Task: give the experimental result for CaF2 (from specific heat between half and 1.5 times theta, calorimetric).
Answer: Debye temperature 470 K

Task: give the experimental result for Li2WO4 (effective value from 183W recoil-free fraction, anhydrous).
Answer: Debye temperature 172 K

Q: What Debye temperature has been measured for Sn (white (beta), low-temperature limit, calorimetric)?
A: 189 K.

Task: give the experimental result for NaCl (halite, from room-temperature elastic moduli, elastic, 298 K).
Answer: Debye temperature 302 K

Task: give the experimental result for BaF2 (Fm-3m, CaF2 type, calorimetric).
Answer: Debye temperature 360 K

Q: What Debye temperature has been measured for C (graphite, natural crystal, low-temperature limit, approximate, calorimetric)?
A: 413 K.

Q: What Debye temperature has been measured for Tb (hexagonal)?
A: 188 K.

Task: give the experimental result for Nb0.6Mo0.4 (calorimetric).
Answer: Debye temperature 371.1 K

Q: What Debye temperature has been measured for CaF2 (Debye fit to heat capacity data, calorimetric)?
A: 475 K.

Q: What Debye temperature has been measured for Ca (chosen to fit specific heat at 100-300 K, calorimetric, 100 to 300 K)?
A: 230 K.

Task: give the experimental result for H2 (P63/mmc, hcp, 75% ortho-H2, near zero pressure, calorimetric, 4.2 K).
Answer: Debye temperature 116 K

Task: give the experimental result for SiC (P63mc, 6H).
Answer: Debye temperature 1126 K

Task: give the experimental result for Ta (effective value at T near half the Debye temperature, calorimetric).
Answer: Debye temperature 230 K

Task: give the experimental result for Co (cubic).
Answer: Debye temperature 410 K

Task: give the experimental result for LaS (Fm-3m, NaCl type, from specific heat at helium temperatures, calorimetric).
Answer: Debye temperature 276 K

Task: give the experimental result for N2 (solid, determined at T about half the Debye temperature, calorimetric).
Answer: Debye temperature 70 K